Values from experiment

[lab-measured] ZnO (film, 1e+17 carriers per cm³, Li-doped p-type, sputtered, carrier density approximate): hole mobility = 2.65 cm²/(V s)